Experimental results

FeF2 (at 589 nm, greatest principal value) | measured | refractive index 1.524
FeCl2 (at 589 nm, 298 K) | measured | refractive index 1.567
KPtCl3(NH3)(H2O) (at 589 nm, least principal value) | measured | refractive index 1.5438
BaF2 (at 589 nm, cation coordination 9, mean if anisotropic) | measured | refractive index 1.518
K0.6Li0.4NbO3 (along c) | measured | refractive index 2.163
MnZn2SiO4(OH)2 (P21/c, at 589 nm, hodgkinsonite, greatest principal value) | measured | refractive index 1.746
Sb2O3 (at 589 nm, valentinite, along c) | measured | refractive index 2.18
CaVO(Si4O10)(H2O)4 (at 589 nm, pentagonite, middle principal value) | measured | refractive index 1.544
Pb(PO3)2 (amorphous, at 546.1 nm) | measured | refractive index 1.772
BaF2 (at 10000 nm, cubic, 298 K) | measured | refractive index 1.4014
LiNbO3 (at 633 nm, interpolated in wavelength from measured data, along c, 298 K) | measured | refractive index 2.192
MgO (polycrystal, at 500 nm) | measured | refractive index 1.7443
BP | measured | refractive index 3
C (diamond, long-wave infrared, wavenumbers below 1500 cm-1) | measured | refractive index 2.375
BaAl2Si6O16(H2O)5 (P21/m, at 589 nm, Ba analog of brewsterite, natural, New York, minor Sr, greatest principal value) | measured | refractive index 1.527
Al2O3 (film, at 550 nm, reactive low-voltage ion plated, unheated substrate) | measured | refractive index 1.66
Fe (at 546 nm, 45° angle of incidence, magneto-optic measurement, 298 K) | measured | refractive index 2.73
Al4O4C (at 589 nm, orthorhombic, least principal value) | measured | refractive index 1.985
Mg2B2O5 (at 589 nm, suanite, least principal value) | measured | refractive index 1.596
Er2GeO5 | measured | refractive index 1.904
Na2HPO4(H2O)12 (at 589 nm, monoclinic) | measured | refractive index 1.4361
NaCaB5O9(H2O)5 (P21/c, at 589 nm, probertite, greatest principal value) | measured | refractive index 1.543
HFe(SO4)2(H2O)4 (at 589 nm, rhomboclase, artificial, least principal value) | measured | refractive index 1.533
La(NO3)3(H2O)6 (at 589 nm, greatest principal value) | measured | refractive index 1.592